formula	unit cell (measured)
C25.4YbCl3.1 (stage 3 graphite intercalation compound, c-axis identity period (layer repeat))	c = 16.29 Å
La3S4	a = 8.72 Å